Experimental results

formula & method & core-level binding energy [eV] \\
\hline
Gd (5s, for Gd) & experiment & 43.5 \\
Pt (4f5/2, for Pt) & experiment & 74 \\